Laboratory data

Task: give the experimental result for Hg0.812Cd0.188Te (1.4e+15 carriers per cm³, at Fermi level, degenerate n-type, 77 K).
Answer: electron mass 0.0076 m_e

Q: What electron mass has been measured for AlAs?
A: 0.46 m_e.

Q: What electron mass has been measured for Si (Fd-3m, diamond, density-of-states, all 6 valleys, from measured band masses)?
A: 1.08 m_e.

Task: give the experimental result for AgCl (polaron mass, at 5 K or lower, 5 K).
Answer: electron mass 0.411 m_e

Task: give the experimental result for GaSb (weighted average over directions).
Answer: electron mass 0.042 m_e

Q: What electron mass has been measured for PbTe (longitudinal)?
A: 0.27 m_e.

Task: give the experimental result for GaN (zincblende).
Answer: electron mass 0.15 m_e

Task: give the experimental result for HgSe (1e+17 carriers per cm³, cyclotron mass, low temperature).
Answer: electron mass 0.025 m_e

Q: What electron mass has been measured for CdTe (along [111], 1.8 K)?
A: 0.095 m_e.

Task: give the experimental result for GaAs (conduction band minimum at Gamma).
Answer: electron mass 0.067 m_e

Q: What electron mass has been measured for Mg2Si0.8Sn0.2 (polycrystal, 1.7e+20 carriers per cm³, density-of-states, n-type, Sb-doped, two conduction bands)?
A: 0.93 m_e.

Task: give the experimental result for Ge (averaged mass).
Answer: electron mass 0.22 m_e